Experiment gives FeTiO3 (trigonal, 298 K) a formation enthalpy of -1235 kJ/mol.

Experiments find that ZrS2 (298 K) has a formation enthalpy of -577.39 kJ/mol.

Experiment gives InBr (298 K) a formation enthalpy of -173.6 kJ/mol.

Experiment gives CuSO4(H2O)5 (298.15 K) a formation enthalpy of -2321 kJ/mol.

Experiment gives CoP (298 K) a formation enthalpy of -146 kJ/mol.

Experiments find that NiBr2 (trigonal, 298 K) has a formation enthalpy of -220 kJ/mol.

Experiment gives RbI (Fm-3m, rock-salt, 298 K) a formation enthalpy of -328.3 kJ/mol.

Experiment gives FeS a formation enthalpy of -100 kJ/mol.